Laboratory data

Task: give the experimental result for NiO (bunsenite).
Answer: melting point 1990 °C

Q: What melting point has been measured for W?
A: 3400 °C.

Q: What melting point has been measured for Be2C?
A: 2100 °C.

Q: What melting point has been measured for Al (99% purity)?
A: 660 °C.

Task: give the experimental result for K4Ca(NO3)6 (incongruent).
Answer: melting point 174 °C

Task: give the experimental result for CdLu2S4 (Fd-3m, spinel).
Answer: melting point 1640 °C

Q: What melting point has been measured for Fe (Im-3m, δ (bcc))?
A: 1536 °C.

Q: What melting point has been measured for CrCl3?
A: 1152 °C.

Q: What melting point has been measured for FeCr2O4?
A: 2180 °C.

Task: give the experimental result for RbO2 (tetragonal).
Answer: melting point 412 °C

Task: give the experimental result for Sb (α).
Answer: melting point 630.5 °C

Task: give the experimental result for W (Im-3m, bcc).
Answer: melting point 3385 °C

Task: give the experimental result for CdSe (approximate).
Answer: melting point 1300 °C

Q: What melting point has been measured for MgFe2O4 (Fd-3m, spinel)?
A: 1770 °C.

Q: What melting point has been measured for InCl3 (above the 1 atm sublimation temperature)?
A: 586 °C.

Q: What melting point has been measured for CrF5 (orthorhombic)?
A: 30 °C.